{"formula": "PbMg0.2367Nb0.4733Ti0.29O3 ([001] poled, constant field)", "source": "measured", "elastic constant C33 [GPa]": 108}